Experimental results

## Tl2Ba2CaCu2O8
Experimental results
unit cell: a = 3.862 Å

## RbKS (anti-PbCl2)
Experimental results
unit cell: a = 8.222 Å, b = 5.043 Å, c = 9.452 Å

## Al6Mn
Experimental results
unit cell: a = 7.555 Å, b = 6.499 Å, c = 8.872 Å

## Ge0.4Na0.6Sb0.6Te1.6 (cubic, quenched, metastable)
Experimental results
unit cell: a = 6.215 Å

## AuCd (Pm-3m, β1 (B2), stable above 60-80 °C)
Experimental results
unit cell: a = 3.323 Å

## Mn4N (Pm-3m, ε, cubic perovskite type, 293 K)
Experimental results
unit cell: a = 3.872 Å

## FeSn (hexagonal)
Experimental results
unit cell: a = 5.303 Å, c = 4.449 Å

## K
Experimental results
unit cell: a = 5.31 Å

## InSCl (R-3m, CdCl2 type)
Experimental results
unit cell: a = 3.728 Å, c = 17.78 Å

## Nb0.26Re0.74 (I-43m, α-Mn type (χ phase))
Experimental results
unit cell: a = 9.688 Å

## CeSc2.910Lu0.090(BO3)4 (composition refined in R32; space group listed as P321)
Experimental results
unit cell: a = 9.809 Å, c = 7.983 Å

## Na2O2 (P-62m, hexagonal)
Experimental results
unit cell: a = 6.22 Å, c = 4.47 Å